Laboratory data

composition	band gap (measured) [eV]
PbS (galena, p-type)	0.38
CuInS2 (chalcopyrite, direct, 298 K)	1.53
BaSi2 (orthorhombic, BaSi2 type, indirect; one of two listed values, 300 K)	1.3
AlN	5.9